| formula | Young's modulus [GPa], experimental |
|---|---|
| C (Fd-3m, diamond) | 1143 |
| Ti0.7198Nb0.2014Ta0.0463Zr0.0325 (polycrystal, β (bcc), solution treated, Ti-29Nb-13Ta-4.6Zr by mass%) | 63 |
| SiC (F-43m, film, 3C, undoped, 297 K) | 447 |
| Cd (hexagonal) | 50 |